{"formula": "KCl (at 10600 nm, laser-induced, optical field)", "source": "experimental", "breakdown field [MV/cm]": 1.07}
{"formula": "SiO2 (amorphous, film, thermal oxide grown over a silicide)", "source": "experimental", "breakdown field [MV/cm]": 7}
{"formula": "Al2O3 (ceramic, 99.5% purity)", "source": "experimental", "breakdown field [MV/cm]": 0.087}
{"formula": "Si3N4 (amorphous, film, LPCVD at 700-850 C)", "source": "experimental", "breakdown field [MV/cm]": 10}
{"formula": "BaZr0.2Ti0.8O3 (film, with introduced local disorder, highest value)", "source": "experimental", "breakdown field [MV/cm]": 5.7}
{"formula": "TiO2 (P42/mnm, rutile, dc, in the basal plane, 298 K)", "source": "experimental", "breakdown field [MV/cm]": 0.12}
{"formula": "Ta2O5 (film, anodic oxidation)", "source": "experimental", "breakdown field [MV/cm]": 3}
{"formula": "ZnS (film, evaporated)", "source": "experimental", "breakdown field [MV/cm]": 1}
{"formula": "SiO2 (amorphous, film, oxygen-implanted surface oxide, annealed at 1150 C)", "source": "experimental", "breakdown field [MV/cm]": 8.5}
{"formula": "NaCl (intrinsic dielectric strength)", "source": "experimental", "breakdown field [MV/cm]": 1.497}
{"formula": "LiF (rms optical field, 30 ps laser pulses, bulk)", "source": "experimental", "breakdown field [MV/cm]": 12.24}
{"formula": "TiO2 (film, film from alkoxide hydrolysis)", "source": "experimental", "breakdown field [MV/cm]": 0.5}
{"formula": "MgO (ceramic)", "source": "experimental", "breakdown field [MV/cm]": 0.14}
{"formula": "InAs (F-43m, zincblende)", "source": "experimental", "breakdown field [MV/cm]": 0.04}
{"formula": "Gd2O3 (Ia-3, film, Mn2O3 type, epitaxial (110) ultrathin film 45 Å thick, on GaAs)", "source": "experimental", "breakdown field [MV/cm]": 10}
{"formula": "HfO2 (film, 50 nm ALD film on copper, approximate)", "source": "experimental", "breakdown field [MV/cm]": 4}
{"formula": "InP", "source": "experimental", "breakdown field [MV/cm]": 0.45}
{"formula": "SiO2 (amorphous, film, highest value reached, gate dielectric film)", "source": "experimental", "breakdown field [MV/cm]": 11}
{"formula": "SiC (P63mc, 6H)", "source": "experimental", "breakdown field [MV/cm]": 2.5}
{"formula": "Ta2O5 (film, anodic 2200 A film, evaporated Fe counterelectrode, onset of current increase)", "source": "experimental", "breakdown field [MV/cm]": 2.22}
{"formula": "Ge (298 K)", "source": "experimental", "breakdown field [MV/cm]": 0.08}
{"formula": "ZrO2 (film, 25 nm thick film, 298 K)", "source": "experimental", "breakdown field [MV/cm]": 5.6}
{"formula": "Ta2O5 (film, anodized or evaporated)", "source": "experimental", "breakdown field [MV/cm]": 6}
{"formula": "SiO2 (amorphous, film, thermal oxide grown on n-type 3C-SiC, 298 K)", "source": "experimental", "breakdown field [MV/cm]": 6}